- Ba0.9Ca0.1Mn0.7Cu0.3O3 (Cu 2p3/2, deconvoluted Cu(II) weak-interaction component, nominal composition, for Cu): core-level binding energy (experimental) 934.9 eV
- Ni (3s, for Ni): core-level binding energy (experimental) 110.6 eV
- LiBr (3p3/2, for Br): core-level binding energy (experimental) 182.4 eV
- Cu (2p3/2, C 1s at 284.8 eV, deconvoluted peak on dealloyed brass surface, for Cu): core-level binding energy (experimental) 932.6 eV